| composition | unit cell, lab-measured |
|---|---|
| LaVO3 (pseudocubic doubled cell, Z = 8, 293 K) | a = 7.851 Å |